Laboratory data

PbZn0.25Mn0.25Ta0.5O3 (pyrochlore type, pseudocubic) by measurement -> unit cell a = 10.58 Å
PtGa2 (cubic) by measurement -> unit cell a = 5.923 Å
FeSbS (gudmundite (E0_7)) by measurement -> unit cell a = 10 Å, b = 5.93 Å, c = 6.73 Å
Fe2O3 (R-3c, powder, haematite, commercial powder, 37 nm crystallites) by measurement -> unit cell a = 5.027 Å, c = 13.725 Å
TiC (fcc) by measurement -> unit cell a = 4.3 Å
SnI4 by measurement -> unit cell a = 12.225 Å
Cu2O (Pn-3m, film, cubic) by measurement -> unit cell a = 4.25 Å
BiRhO3 (orthorhombic perovskite) by measurement -> unit cell a = 5.354 Å, b = 5.813 Å, c = 7.776 Å